For BaTi(PO4)2, E_g = 3.8 eV.

What is the bandgap of CsLa2Ti2NbO10? It is 3.85 eV.

The bandgap of OsTi is 0 eV, as it is metallic.

What is the bandgap of PRuTi? It has none, as it is a metal.